[measured] UAl2 (Curie-Weiss fit above 60 K, for U): effective paramagnetic moment = 3.1 μB
[measured] HoB2 (P6/mmm, polycrystal, AlB2 type, for Ho): effective paramagnetic moment = 10.2 μB
[measured] Er0.75Pr0.25 (polycrystal, average per rare-earth atom): effective paramagnetic moment = 8.54 μB
[measured] PrRu4As12 (Im-3, filled skutterudite, for Pr): effective paramagnetic moment = 3.52 μB
[measured] Yb2Ir2O7 (pyrochlore, for Yb): effective paramagnetic moment = 3.3 μB
[measured] TmS (polycrystal, for Tm): effective paramagnetic moment = 7.19 μB
[measured] Gd2O3 (for Gd): effective paramagnetic moment = 7.85 μB
[measured] YbCuAl (P-62m, Fe2P type, high-temperature Curie-Weiss fit, up to 1000 K, for Yb): effective paramagnetic moment = 4.3 μB
[measured] Sm (α (rhombohedral), for Sm, 298 K): effective paramagnetic moment = 1.74 μB
[measured] K2RuCl6 (low-spin, for Ru, 300 K): effective paramagnetic moment = 2.7 μB
[measured] KOsF6 (for Os): effective paramagnetic moment = 3.2 μB
[measured] DyCoAl (P63/mmc, MgZn2 type, for Dy): effective paramagnetic moment = 10.9 μB
[measured] Yb2O3 (for Yb): effective paramagnetic moment = 4.6 μB
[measured] Cu(ReO4)2 (approximate, above about 30 K, for Cu): effective paramagnetic moment = 1.9 μB
[measured] USb (Fm-3m, NaCl type, for U): effective paramagnetic moment = 3.85 μB
[measured] UPt5 (F-43m, AuBe5 type, for U): effective paramagnetic moment = 2.7 μB